Reported measurements

formula & method & magnetic order \\
\hline
GdB4 (P4/mbm, UB4 type) & experiment & antiferromagnetic \\
MnSe2 (complex order) & experiment & antiferromagnetic \\